Laboratory data

Researchers measured GaAs (film, n-type epitaxial layer, highest value obtained, 298 K) and found that its electron mobility is 9300 cm²/(V s).

When Si (Sb-implanted n-type layer, depth-integrated, peak Sb 2.1e19 cm-3, rapid annealed, Hall) is measured, the electron mobility is 175 cm²/(V s).

When SnO2 (film, F-doped, spray pyrolysis, resistivity 4.1e-4 ohm cm) is measured, the electron mobility is 43.8 cm²/(V s).

Researchers measured In0.53Ga0.47As (4.1e+16 carriers per cm³, n-type, undoped, 77 K) and found that its electron mobility is 11750 cm²/(V s).